Reported measurements

As measured, W0.747Mo0.253 (W-15 wt% Mo) is found to have a Young's modulus of 390 GPa.
As measured, W (polycrystal, 298 K) is found to have a Young's modulus of 389 GPa.
Si was studied experimentally, and its Young's modulus equals 172 GPa.
As measured, Ti0.7198Nb0.2014Ta0.0463Zr0.0325 (polycrystal, β (bcc), solution treated, Ti-29Nb-13Ta-4.6Zr by mass%) is found to have a Young's modulus of 63 GPa.